Reported measurements

Q: What hole mobility has been measured for Zr0.5Hf0.5CoSn0.3Sb0.7 (F-43m, 6.7e+20 carriers per cm³, half-Heusler, p-type, Sn-doped, nominal composition, 298 K)?
A: 13 cm²/(V s).

Task: give the experimental result for Si.
Answer: hole mobility 430 cm²/(V s)

Q: What hole mobility has been measured for CuInSe2 (I-42d, chalcopyrite)?
A: 10 cm²/(V s).

Task: give the experimental result for Bi0.875Ba0.125CuSeO (polycrystal, textured, one hot-forging step, approximate).
Answer: hole mobility 3 cm²/(V s)

Task: give the experimental result for Mg2Si (Fm-3m, CaF2 type, 300 K).
Answer: hole mobility 56 cm²/(V s)

Q: What hole mobility has been measured for CdS (300 K)?
A: 25 cm²/(V s).

Task: give the experimental result for ZnSb (4e+17 carriers per cm³, Cu-doped, p-type, along c, Hall).
Answer: hole mobility 660 cm²/(V s)

Q: What hole mobility has been measured for AlSb (guide value, pure material, 300 K)?
A: 300 cm²/(V s).